Experimental results

AlN (P63mc, wurtzite, E1(LO), 300 K) by measurement -> highest zone-centre phonon 912.3 cm⁻¹
CaWO4 (I41/a, scheelite, Raman, Ag mode) by measurement -> highest zone-centre phonon 912 cm⁻¹
Fe3O4 (magnetite, A1g, highest of the Raman-active modes) by measurement -> highest zone-centre phonon 668 cm⁻¹
SiO2 (P3121, α-quartz, A2 LO mode, 298 K) by measurement -> highest zone-centre phonon 1229 cm⁻¹
C (P63/mmc, hexagonal graphite, E1u mode, infrared-active, 298 K) by measurement -> highest zone-centre phonon 1588 cm⁻¹
Cu3VS4 (P-43m, cubic, F2 LO mode, 80 K) by measurement -> highest zone-centre phonon 452.2 cm⁻¹
Rb2ZrF6 (P-3m1, A1g mode; LO frequencies not listed) by measurement -> highest zone-centre phonon 589 cm⁻¹
ZnO (P63mc, wurtzite, E1 LO) by measurement -> highest zone-centre phonon 584 cm⁻¹